{"formula": "NiGe (MnP type)", "source": "experimental", "unit cell": "a = 5.811 Å, b = 5.381 Å, c = 3.428 Å"}
{"formula": "Ni0.25Mg0.75Al2O4 (Fd-3m, powder, spinel, quenched from 1673 K, 294 K)", "source": "experimental", "unit cell": "a = 8.076 Å"}
{"formula": "Mg2Tm (P63/mmc, MgZn2 type)", "source": "experimental", "unit cell": "c = 9.703 Å"}
{"formula": "Bi2O3 (simple cubic, stabilised by small amount of impurity)", "source": "experimental", "unit cell": "a = 5.5 Å"}